compound & method & magnetic order \\
\hline
Mn0.8Cu0.2 (γ (tetragonal, fct)) & experiment & antiferromagnetic \\
KCrF3 (tetragonally distorted perovskite, A-type) & experiment & antiferromagnetic \\
Ru2MnSb (L21) & experiment & antiferromagnetic \\
Fe (film, epitaxial (110) film on wurtzite GaN(0001), 298 K) & experiment & ferromagnetic \\
RbO2 & experiment & antiferromagnetic \\
PrBa2Cu4O8 (R1-2-4 structure, 3-D ordering of Pr moments) & experiment & antiferromagnetic \\
Cr2ZnSe4 (spiral or helical, 4.2 K) & experiment & antiferromagnetic \\
MgV2O4 & experiment & antiferromagnetic \\